Values from experiment

Experiment gives Au (293 K) a density of 19 g/cm³.
Experiment gives Sr7Ga2Sb6 (cubic, from X-ray cell, 120 K) a density of 5 g/cm³.
Experiment gives Pm (298 K) a density of 7.2 g/cm³.
Experiments find that Mo (commercial purity, 298 K) has a density of 10 g/cm³.